Experiment gives SrTiO3 (film, perovskite, at 10 kHz, polycrystalline sol-gel film on Al2O3/Pt, tensile stress, 30 K) a static permittivity of 345.